| composition | unit cell, experimental |
|---|---|
| PH4I (tetragonal) | a = 6.34 Å, c = 4.62 Å |
| SmCoO3 (perovskite, cubic or pseudocubic cell) | a = 3.75 Å |
| Sr2FeMoO6 (I4/m, rock-salt-ordered double perovskite) | a = 5.57 Å, c = 7.93 Å |
| Cu2CdGeS4 (orthorhombic) | c = 6.29 Å |